Values from experiment

In the laboratory, Na3Ca3GaP4 (hexagonal, 200 K) shows a density of 2.48 g/cm³.

In the laboratory, Fe2SiO4 (Pnma, fayalite, calculated from X-ray cell) shows a density of 4.317 g/cm³.

In the laboratory, Pd (293 K) shows a density of 11.995 g/cm³.

In the laboratory, Pb (listed as specific gravity) shows a density of 11.3 g/cm³.

According to lab measurements, BaMoO3 (perovskite type) has a density of 7.079 g/cm³.

In the laboratory, FeS2 (marcasite, approximate, natural mineral) shows a density of 4.9 g/cm³.

In the laboratory, Mg(PH2O2)2(H2O)6 (tetragonal, 285 K) shows a density of 1.59 g/cm³.

According to lab measurements, Cu3HoS3 (P-3, trigonal) has a density of 6.02 g/cm³.

In the laboratory, GaP (F-43m, zincblende) shows a density of 4.15 g/cm³.

According to lab measurements, Pd2SnCu (Pmmm, cabriite, directly measured, natural mineral) has a density of 11.1 g/cm³.

In the laboratory, KCl (sylvite, specific gravity) shows a density of 1.99 g/cm³.

In the laboratory, MgTe (P63mc, β, wurtzite) shows a density of 3.81 g/cm³.